Experimental results

When SiO2 (amorphous, quartz glass, about 170 ug/g impurities) is measured, the density is 2.19 g/cm³.
When Ca3Cr2(SiO4)3 (Ia-3d, uvarovite, specific gravity, natural gem) is measured, the density is 3.77 g/cm³.
When Pr2(MoO4)3 is measured, the density is 4.84 g/cm³.
When Ta (initial density of shock-test sample) is measured, the density is 16.654 g/cm³.
Researchers measured Na6Mg2(SO4)(CO3)4 (Fd-3, tychite) and found that its density is 2.588 g/cm³.
When CoAs (modderite, calculated from X-ray cell) is measured, the density is 8.28 g/cm³.
When SiC (β) is measured, the density is 3.215 g/cm³.
When TlDyTe2 (monoclinic) is measured, the density is 7.41 g/cm³.
Researchers measured EuF2 (cubic) and found that its density is 6.5 g/cm³.
Researchers measured Ce4GaSbS9 (orthorhombic, X-ray density) and found that its density is 4.831 g/cm³.
When ScN is measured, the density is 4.2 g/cm³.
Researchers measured Al (hard-drawn, 293 K) and found that its density is 2.7 g/cm³.
When Li3Ge3Se6 (triclinic, X-ray density) is measured, the density is 4.255 g/cm³.
When Ca2GeO4 (I4/mmm, powder, K2NiF4 type, X-ray density, 298 K) is measured, the density is 4.42 g/cm³.
When SiO2 (cristobalite) is measured, the density is 2.34 g/cm³.
When Cs0.35Al0.35Si2.65O6 (P21, bikitaite framework) is measured, the density is 2.56 g/cm³.